Reported measurements

- Si (0 K): cohesive energy (experimental) 4.63 eV per atom